| formula | hole mass [m_e], experimental |
|---|---|
| InAs (F-43m, zincblende, along [100], heavy holes) | 0.33 |
| Ge (average over orientations, light holes, 4 K) | 0.04 |
| Si (approximate, averaged over direction, light holes) | 0.16 |
| GaSb (heavy holes) | 0.41 |
| GaP (cubic (Td), heavy holes) | 0.6 |
| InSb (light holes, 298 K) | 0.018 |
| CuInTe2 (along c) | 0.66 |
| Si (conductivity effective mass) | 0.38 |
| GaAs (F-43m, zincblende, split-off) | 0.17 |
| CdS | 0.64 |
| InAs (split-off) | 0.16 |
| CdS (hexagonal) | 0.8 |
| Ge (mean effective mass) | 0.37 |
| CdSe (density-of-states) | 0.6 |
| GaAs (density-of-states, 4.2 K) | 0.532 |
| Bi2Se3 | 0.125 |